As measured, Na2LiFeSi6O15 (Cmce, emeleusite, directly measured) is found to have a density of 2.8 g/cm³.
As measured, Li1.5V3O8 is found to have a density of 3.5 g/cm³.
PtO2 (P-3m1, powder, α, CdI2 type, X-ray density) was studied experimentally, and its density equals 11 g/cm³.
As measured, B (β rhombohedral, 293 K) is found to have a density of 2.3 g/cm³.
As measured, Ir (Fm-3m, fcc, 293.15 K) is found to have a density of 23 g/cm³.
As measured, Al2O3 (film) is found to have a density of 3.6 g/cm³.
As measured, Sn4Sb2Te7 (cubic, quenched metastable high-temperature phase) is found to have a density of 6.3 g/cm³.
BaFe12O19 (P63/mmc, magnetoplumbite (M-type), 298 K) was studied experimentally, and its density equals 5.3 g/cm³.
I (initial density of shock specimen) was studied experimentally, and its density equals 4.9 g/cm³.
As measured, Na3Sb (X-ray density) is found to have a density of 2.7 g/cm³.
As measured, KTaO3 (Pm-3m, perovskite) is found to have a density of 7 g/cm³.
Fe0.229Ni0.771 was studied experimentally, and its density equals 8.6 g/cm³.
Cu2S (Aem2, chalcocite (Cu2S III, orthorhombic), 298 K) was studied experimentally, and its density equals 5.8 g/cm³.
Bi2Sr2CuO6 (ceramic, Bi2201, maximum density of ceramics, approximate) was studied experimentally, and its density equals 7 g/cm³.
Pb4Bi7Se7S4 (platynite) was studied experimentally, and its density equals 8 g/cm³.
As measured, NaAlSi3O8 (albite, triclinic) is found to have a density of 2.6 g/cm³.